Measured properties

| compound | saturation magnetisation [T], measured |
|---|---|
| NiZn(Fe2O4)2 (Ferroxcube ferrite, nominal composition) | 0.37 |
| Fe (Im-3m, bcc, 0 K) | 2.14 |